Measured properties

## GaAs (zinc blende, direct)
Experimental results
band gap: 1.5 eV

## TiO2 (TiO2 (B), n-type)
Experimental results
band gap: 3.0 eV

## GaN0.023P0.977 (direct, photomodulated reflectance)
Experimental results
band gap: 2.0 eV

## Y4Si3S12 (trigonal)
Experimental results
band gap: 2.5 eV

## Sr3Ti2O7 (layered perovskite)
Experimental results
band gap: 3.2 eV

## LiInS2 (298 K)
Experimental results
band gap: 3.6 eV

## CoSb2 (thermal gap)
Experimental results
band gap: 0.2 eV

## PbS (300 K)
Experimental results
band gap: 0.4 eV

## AgBr
Experimental results
band gap: 2.7 eV

## TiO2 (I41/amd, anatase, in the basal plane)
Experimental results
band gap: 3.4 eV

## In2Se3 (α, thermal gap)
Experimental results
band gap: 1.4 eV

## Mg0.61Zn0.39O (Fm-3m, film, rock salt, 298 K)
Experimental results
band gap: 5.7 eV

## ZnIn2Te4 (β, chalcopyrite type)
Experimental results
band gap: 1.4 eV

## Rb4Nb6O17 (Ni-loaded photocatalyst powder)
Experimental results
band gap: 3.5 eV

## GaP (F-43m, zincblende, indirect, 77 K)
Experimental results
band gap: 2.3 eV

## ZnSe (F-43m, zinc-blende, direct, optical absorption, 298 K)
Experimental results
band gap: 2.7 eV

## CdS (hexagonal, direct, ellipsometry, 300 K)
Experimental results
band gap: 2.5 eV

## InSb (77 K)
Experimental results
band gap: 0.2 eV

## GaN (hexagonal (C6v), direct)
Experimental results
band gap: 3.5 eV

## Si (300 K)
Experimental results
band gap: 1.1 eV

## Lu2O3 (film, ALD film)
Experimental results
band gap: 5.8 eV

## CaS
Experimental results
band gap: 4.4 eV

## Ce3Pt3Bi4 (Y3Au3Sb4 type, small hybridization gap)
Experimental results
band gap: 0.006 eV

## Al0.37Ga0.63As (at direct-indirect crossover, approximate)
Experimental results
band gap: 2.0 eV

## GaSb (direct, 300 K)
Experimental results
band gap: 0.7 eV

## Si (0 K value in temperature-dependence formula, 0 K)
Experimental results
band gap: 1.2 eV

## CsZnErTe3 (orthorhombic, approximate)
Experimental results
band gap: 2.1 eV

## K2.4Ga2.4Ge1.6Se8 (tetragonal)
Experimental results
band gap: 2.6 eV

## GaN (F-43m, zincblende, 0 K)
Experimental results
band gap: 3.3 eV

## GaN (P63mc, wurtzite, gap at the zone centre)
Experimental results
band gap: 3.5 eV

## PbSe (direct, 0 K)
Experimental results
band gap: 0.2 eV

## AgPbBiSeTe2 (cubic)
Experimental results
band gap: 0.3 eV